Values from experiment

Bi2S3 (Pnma, orthorhombic) was studied experimentally, and its temperature slope of the gap equals -0.8 meV/K. SbSI (Pna21, ferroelectric, direct gap, below the Curie temperature, absorption) was studied experimentally, and its temperature slope of the gap equals -2.2 meV/K. Ge (indirect gap) was studied experimentally, and its temperature slope of the gap equals -0.37 meV/K. InSb (F-43m, zincblende, direct gap) was studied experimentally, and its temperature slope of the gap equals -0.29 meV/K. As measured, AlSb (X minimum, assignment uncertain) is found to have a temperature slope of the gap of -0.35 meV/K. As measured, CdTe (from shift of photoconductive peak, photoconductivity peak shift, 100 to 400 K) is found to have a temperature slope of the gap of -0.36 meV/K. As measured, GaN (P63mc, wurtzite, direct gap) is found to have a temperature slope of the gap of -0.48 meV/K. As measured, GaAs (gap at the Γ point) is found to have a temperature slope of the gap of -0.395 meV/K.